Reported measurements

Researchers measured SiO2 (amorphous, quartz glass, 273 K) and found that its thermal conductivity is 1.389 W/(m K).